Reported measurements

Researchers measured Cr2F5 (C2/c, shortest bond in Cr(III) octahedra, for Cr-F) and found that its bond length is 1.9 Å.
Researchers measured NaMo4O6 (tetragonal, average within chain, for Mo-O) and found that its bond length is 2 Å.
Researchers measured Li3Bi (cubic, for Li-Bi) and found that its bond length is 2.9 Å.
When (NH4)2H2P2O7 (P-OH bond, for P-O) is measured, the bond length is 1.6 Å.
Researchers measured PbZrF6 (β-BaZrF6 type, average Zr-F, eight-coordinate Zr, for Zr-F) and found that its bond length is 2.1 Å.
When TlBr (Pm-3m, CsCl type, for Tl-Br) is measured, the bond length is 3.4 Å.
Researchers measured I2O5 (shortest terminal I-O (I1-O2) of several, for I-O) and found that its bond length is 1.8 Å.
Researchers measured BaFe12O19 (P63/mmc, magnetoplumbite, octahedral Fe(5)-O(1), for Fe-O) and found that its bond length is 2 Å.
Researchers measured Pr2Hf3(MoO4)9 (average, first Mo-O polyhedron, for Mo-O) and found that its bond length is 1.8 Å.
When AuCl (shortest Au-Au contact, not the Au-Cl bond, for Au-Au) is measured, the bond length is 3.2 Å.
When KBr (six-coordinate structure, for K-Br) is measured, the bond length is 3.3 Å.
Researchers measured KAgSe (P4/nmm, PbFCl type, for Ag-Se) and found that its bond length is 2.8 Å.
When Cs2Pt(CN)4(FHF)0.23 (body-centered tetragonal, Pt-Pt chain spacing, c/2, for Pt-Pt, along c) is measured, the bond length is 2.9 Å.
When Sn (α, for Sn-Sn) is measured, the bond length is 2.8 Å.
Researchers measured RbMnF4(H2O) (shortest equatorial Mn-F of distorted octahedra, for Mn-F, 1.5 K) and found that its bond length is 1.8 Å.
When NiAs (P63/mmc, NiAs type, for Ni-As) is measured, the bond length is 2.4 Å.
When LiGaS2 (Pna21, β-NaFeO2 type, shortest of four, for Ga-S) is measured, the bond length is 2.3 Å.
When UGaNi (P-62m, Fe2P type, for U-Ga) is measured, the bond length is 3 Å.
Researchers measured Zr2(OH)2(SO4)3(H2O)4 (bridging hydroxyl, shortest, for Zr-O) and found that its bond length is 2.1 Å.
When Cs6Mo24S26 (R-3, within Mo(1) triangle, for Mo-Mo) is measured, the bond length is 2.6 Å.
Researchers measured CuV2O6(H2O)2 (P2/c, shortest Cu-O, to water oxygen, for Cu-O) and found that its bond length is 2 Å.
Researchers measured RbBr (Fm-3m, NaCl type, for Rb-Br) and found that its bond length is 3.4 Å.
Researchers measured Cu3(SO3)2(H2O)2 (monovalent Cu site, shortest of three distances, for Cu-O) and found that its bond length is 2.1 Å.
Researchers measured K2MnO4 (Pnma, average, for Mn-O) and found that its bond length is 1.7 Å.
Researchers measured Li2B4O7 (5-coordinate Li site, for Li-O) and found that its bond length is 2.1 Å.
When K2GeF6 (Mn4+-doped, sample prepared at 0 C, for Ge-F) is measured, the bond length is 1.8 Å.
When CaTe (Fm-3m, rock-salt, for Ca-Te) is measured, the bond length is 3.2 Å.
Researchers measured MnF3 (monoclinic distorted VF3 type, two shortest bonds of distorted octahedron, for Mn-F) and found that its bond length is 1.8 Å.
Researchers measured KMnF4 (medium equatorial bond, second Mn site, for Mn-F, 19.1 K) and found that its bond length is 1.9 Å.
Researchers measured HBO2 (I, shortest of four in BO4 tetrahedra, for B-O) and found that its bond length is 1.4 Å.
When CaNi(CN)4(H2O)5 (C2 site, for Ni-C) is measured, the bond length is 1.9 Å.
When K3UO2F5 (for U-F) is measured, the bond length is 2.2 Å.